| composition | heat capacity [J/(mol K)], measured |
|---|---|
| NH4Cl (solid, 298 K) | 84.1 |
| Al2O3 | 79 |
| UO2SO4 (298 K) | 145.2 |
| Sn (mean over temperature range, 273 to 373 K) | 27.8 |
| Sb2O3 | 109.9 |
| TiC (298 K) | 33.81 |
| H2O (P63/mmc, ice Ih, 273.15 K) | 36.3 |
| RbF (298 K) | 50.67 |
| CoSO4 (α, 298.15 K) | 103.22 |
| KAl3Si3O10(OH)2 (muscovite) | 351 |
| HgBr2 | 75 |
| NaO2 (298 K) | 72.18 |
| KAl(SO4)2(H2O)3 (298 K) | 314.3 |
| CoCr2O4 (298 K) | 157.22 |
| NaAlSiO4 (nepheline, 295 K) | 113 |
| Hg2SO4 (mean over the temperature range, 273 to 307 K) | 129.8 |
| Nb (Im-3m, A2 (bcc)) | 24.81 |
| SbCl3 (mean over range, 273 to 306 K) | 105 |
| Ir (Fm-3m, fcc) | 25 |
| Be (I-70H grade) | 17.39 |
| U (mean over 0 to 100 °C, 273 to 373 K) | 28.6 |
| Be (298 K) | 16.45 |
| Pb (273 K) | 26 |
| Au (ordinary temperatures) | 26 |
| Si (298 K) | 19.92 |
| EuF3 | 98 |
| Tb (293 K) | 29.3 |
| BaSO4 (Pnma, baryte, 298.15 K) | 102.2 |
| V2C (298 K) | 55.9 |
| KF | 48.6 |
| Fe2O3 (hematite, 298 K) | 104.6 |
| Ni (273 K) | 25.31 |